## ThOCl2 (298 K)
Lab-measured results
standard entropy: 29.5 cal/(mol K)